Reported measurements

Researchers measured Ti0.967Co0.033 (for Ti, 1073 to 1723 K) and found that its activation energy of diffusion is 147.4 kJ/mol.
Researchers measured Fe (bcc, for H) and found that its activation energy of diffusion is 8.5 kJ/mol.
When Fe0.3Ni0.7 (polycrystal, chemical interdiffusion coefficient, for Ni, 1193 to 1573 K) is measured, the activation energy of diffusion is 273.7 kJ/mol.
When Fe0.8Ni0.2 (γ, for Fe) is measured, the activation energy of diffusion is 331 kJ/mol.
Researchers measured Fe (Fm-3m, γ (fcc), for Fe) and found that its activation energy of diffusion is 284 kJ/mol.
When NiCr2O4 (polycrystal, for Cr, 1223 to 1673 K) is measured, the activation energy of diffusion is 303.1 kJ/mol.
Researchers measured Pb (for Ni, 480 to 870 K) and found that its activation energy of diffusion is 44.4 kJ/mol.
When Ni3Al (for V) is measured, the activation energy of diffusion is 467 kJ/mol.
When Ti0.967Co0.033 (for Ti) is measured, the activation energy of diffusion is 140.3 kJ/mol.
Researchers measured Co (β, for Co) and found that its activation energy of diffusion is 273 kJ/mol.
Researchers measured Na (polycrystal, second term of two-exponential fit, for Na, 195 to 371 K) and found that its activation energy of diffusion is 35.71 kJ/mol.
When Hf (P63/mmc, α (hcp), for C) is measured, the activation energy of diffusion is 310 kJ/mol.
When Mo0.12U0.88 (γ, chemical interdiffusion, for Mo) is measured, the activation energy of diffusion is 218.6 kJ/mol.
When Fe0.9896Mn0.0104 (polycrystal, for Mn, 983 to 1573 K) is measured, the activation energy of diffusion is 249.5 kJ/mol.
When Be (chemical diffusion, dilute solute, for H, 473 to 1273 K) is measured, the activation energy of diffusion is 18.42 kJ/mol.
Researchers measured Mg1.86Fe0.14SiO4 (olivine, Fe-Mg interdiffusion, for Fe, along c, 1473 to 1673 K) and found that its activation energy of diffusion is 274 kJ/mol.